Experimental results

Task: give the experimental result for Cs2CuF6 (tetragonal, two longer bonds of elongated CuF6 octahedron, for Cu-F).
Answer: bond length 1.8 Å

Task: give the experimental result for KSc(MoO4)2 (P-3m1, for K-O).
Answer: bond length 2.8 Å

Task: give the experimental result for CsO3 (α, one of two inequivalent O-O bonds, for O-O).
Answer: bond length 1.3 Å

Q: What bond length has been measured for NH4LiSO4 (Pna21, II, shortest of four, uncorrected for thermal motion, for Li-O, 298 K)?
A: 1.9 Å.

Q: What bond length has been measured for Zr70Ni10Pt20 (icosahedral quasicrystal, for Pt-Pt)?
A: 3.2 Å.

Q: What bond length has been measured for LiCl (Fm-3m, rock-salt, for Li-Cl)?
A: 2.6 Å.

Q: What bond length has been measured for Al13Cr4Si4 (α, for Al-Al)?
A: 2.9 Å.

Q: What bond length has been measured for BiMnO3 (C2, powder, monoclinic perovskite, shortest Bi-O bond, Bi1-O2, for Bi-O, 20 K)?
A: 2.2 Å.

Q: What bond length has been measured for MgB4O5(OH)4(H2O)7 (P-1, hungchaoite, mean, tetrahedral B, for B-O)?
A: 1.5 Å.

Task: give the experimental result for Cu6Fe2S8Sn (P-4m2, mawsonite, for Sn-S).
Answer: bond length 2.4 Å

Task: give the experimental result for YBa2Cu3O6.96 (Pmmm, powder, orthorhombic, Cu2-O3 in-plane bond, for Cu-O, 120 K).
Answer: bond length 2 Å

Task: give the experimental result for Cr2O3 (eskolaite, mean over octahedral site, for Cr-O).
Answer: bond length 2 Å

Q: What bond length has been measured for S (orthorhombic, for S-S, 298 K)?
A: 2 Å.

Task: give the experimental result for RbAlSiO4 (Pna21, mean, for Al-O).
Answer: bond length 1.7 Å

Task: give the experimental result for CsAu(NH3) (Au-Au separation in zig-zag chains, for Au-Au).
Answer: bond length 3 Å

Task: give the experimental result for BaZn2Sn2 (P4/nmm, CaBe2Ge2 type, for Zn-Sn).
Answer: bond length 2.7 Å

Task: give the experimental result for CuMgAl2 (δ-CuMgAl2 (oC16), for Cu-Al).
Answer: bond length 2.5 Å

Task: give the experimental result for Nb3Cl5O2 (Pnnm, Nb1-Cl1, for Nb-Cl, 295 K).
Answer: bond length 2.5 Å

Task: give the experimental result for K6C60 (powder, bcc, for K-C).
Answer: bond length 3.2 Å

Q: What bond length has been measured for Mo (for Mo-Mo, 298 K)?
A: 2.7 Å.

Task: give the experimental result for In (tetragonal, for In-In, 298 K).
Answer: bond length 3.2 Å

Q: What bond length has been measured for KThP3O10 (bridging O, one of four distinct bonds, for P-O)?
A: 1.6 Å.

Q: What bond length has been measured for Na2Cu(SO4)2(H2O)2 (P21/c, kröhnkite, shortest of three distances, for Cu-O)?
A: 1.9 Å.

Task: give the experimental result for VOMoO4 (one short bond of distorted octahedron, for V-O).
Answer: bond length 1.7 Å